Values from experiment

CaF2 (298 K) was studied experimentally, and its formation enthalpy equals -1225 kJ/mol.

Sr3N2 (298 K) was studied experimentally, and its formation enthalpy equals -382 kJ/mol.

Ti2O3 (298 K) was studied experimentally, and its formation enthalpy equals -1520.8 kJ/mol.

As measured, CaSO4(H2O)2 (gypsum, 298 K) is found to have a formation enthalpy of -2021.1 kJ/mol.